Laboratory data

When NaClO3 (P213, G0_3, at 1.6 MHz) is measured, the static permittivity is 5.9.

When TiO2 (P42/mnm, rutile, along a, 300 K) is measured, the static permittivity is 89.